Values from experiment

composition, source, shear modulus [GPa]
Au (along [100]), experimental, 40
CsI (Pm-3m), experimental, 7.3
"Au (quasi-isotropic, 298 K)", experimental, 27
"Ni (Fm-3m, fcc)", experimental, 75